Laboratory data

Experiment gives Cu (fcc, per H atom, relative to free H atom, for H) a heat of adsorption of 2.41 eV.
Experiment gives Pd (fcc, per H atom, relative to free H atom, for H) a heat of adsorption of 2.69 eV.
Experiments find that Co (P63/mmc, (0001) face, hcp, for CO) has a heat of adsorption of 1.32 eV.
Experiment gives W (binding energy of single adsorbed atoms, for Na) a heat of adsorption of 2.73 eV.
Experiments find that Cu ((100) face, for CO) has a heat of adsorption of 0.63 eV.
Experiment gives W ((100) face, initial adsorption energy, for Ba) a heat of adsorption of 3.48 eV.
Experiment gives Mo (bcc, per H atom, relative to free H atom, for H) a heat of adsorption of 2.84 eV.
Experiments find that W ((112) face, single adatom binding energy, derived from desorption field relative to W adatom, for Ir) has a heat of adsorption of 4.1 eV.
Experiment gives Ag (film, desorption activation energy, fresh film, for Cd) a heat of adsorption of 1.6 eV.
Experiment gives W (desorption energy of neutral atoms, for Rb) a heat of adsorption of 2.6 eV.
Experiments find that NiO ((100) face, film on Ni(100) and NiO(100), for NO) has a heat of adsorption of 0.52 eV.
Experiment gives Co ((1010) face, binding energy relative to free H atom, for H) a heat of adsorption of 2.65 eV.
Experiment gives W (adsorbed and desorbed as positive ion, for Na+) a heat of adsorption of 3.3 eV.
Experiment gives W (for Cs) a heat of adsorption of 2.83 eV.
Experiment gives W ((321) face, binding energy of single W adatom, for W, 20 K) a heat of adsorption of 6.7 eV.
Experiment gives W (low coverage, for Sr) a heat of adsorption of 3.26 eV.